Experimental results

## Te (mean value)
Lab-measured results
refractive index: 5.3

## Ca4Al6Si6O24CO3 (at 589 nm, meionite (scapolite group), in the basal plane)
Lab-measured results
refractive index: 1.595

## CaS2O6(H2O)4 (at 589 nm, along c, 298 K)
Lab-measured results
refractive index: 1.5414

## NaCa2Fe5Al2Si6O22(OH)2 (C2/m, at 589 nm, hastingsite, least principal value)
Lab-measured results
refractive index: 1.702

## H2O (ice, average, visible light)
Lab-measured results
refractive index: 1.3

## Al2SiO4F2 (Pnma, topaz, red light, natural Schneckenstein crystal, least principal value)
Lab-measured results
refractive index: 1.614

## SiO2 (amorphous, film, thermal oxide grown on n-type 6H-SiC, 298 K)
Lab-measured results
refractive index: 1.463

## C (Fd-3m, at 589 nm, diamond, 298 K)
Lab-measured results
refractive index: 2.418